Measured properties

formula, source, linear thermal expansion coefficient [10⁻⁶/K]
Cd (hcp), experimental, 28.8
Pb, experimental, 27.1
"Fe2SiO4 (fayalite, along c, 300 K)", experimental, 9.9
"Ti (P63/mmc, hcp)", experimental, 8.46
"RbTi2(PO4)3 (NZP type, along a, 301 to 1273 K)", experimental, 1.88
"SiO2 (amorphous, film, CVD from SiCl2H2 + N2O at 900 C)", experimental, 0.64
Cr (273 to 373 K), experimental, 6.7
W (1000 K), experimental, 5.02
Pt (273 to 373 K), experimental, 8.99
VC (473 K), experimental, 6.6
"AgCuSe (orthorhombic, along c, 295 to 423 K)", experimental, 8.53
"Nb0.911U0.089 (well-annealed alloy, 80Nb-20U by weight, provisional values, 600 K)", experimental, 8.8